Experimental results

When In2O3 is measured, the band gap is 2.7 eV.
Researchers measured CuInTe2 (I-42d, chalcopyrite) and found that its band gap is 1.05 eV.
Researchers measured ZrO2 and found that its band gap is 5.2 eV.
Researchers measured ZnTe (direct) and found that its band gap is 2.39 eV.
When MgTi2O5 (298 K) is measured, the band gap is 3.6 eV.
When K2Ag2SnS4 (orthorhombic) is measured, the band gap is 2.66 eV.
When InP (F-43m, zincblende, direct, thermal gap, 300 K) is measured, the band gap is 1.26 eV.
When ZnO (P63mc, wurtzite, direct, 4 K) is measured, the band gap is 3.44 eV.
When CdSnP2 (I-42d, direct, A transition, electroreflectance, 300 K) is measured, the band gap is 1.17 eV.
When ZnSnP2 is measured, the band gap is 1.66 eV.
Researchers measured GaAs (near 0 K, 0 K) and found that its band gap is 1.52 eV.
Researchers measured C (Fd-3m, diamond, CVD and DC arc jet diamond) and found that its band gap is 5.5 eV.
Researchers measured GaN (direct) and found that its band gap is 3.47 eV.
Researchers measured CdAs2 and found that its band gap is 1.1 eV.
Researchers measured MgO (Fm-3m, rocksalt, 300 K) and found that its band gap is 7.77 eV.
When ZnSe (F-43m, zincblende, low temperature) is measured, the band gap is 2.82 eV.
When AgI (P63mc, β, wurtzite, direct, 0 K) is measured, the band gap is 3.02 eV.
Researchers measured In2Ga2ZnO7 (amorphous, film, nominal composition from sputtering target) and found that its band gap is 3.3 eV.
When ZnGa2Te4 (tetragonal) is measured, the band gap is 1.22 eV.
Researchers measured Si (amorphous, 300 K) and found that its band gap is 1.72 eV.
Researchers measured RbBr (Fm-3m, NaCl structure) and found that its band gap is 7.2 eV.
Researchers measured PtAs2 (thermal gap) and found that its band gap is 0.8 eV.
Researchers measured Ga2O3 (α, approximate) and found that its band gap is 5.16 eV.
Researchers measured Ga0.04In0.96As (direct, n = 1e17 to 4e17 cm-3, optical absorption and luminescence, 300 K) and found that its band gap is 0.36 eV.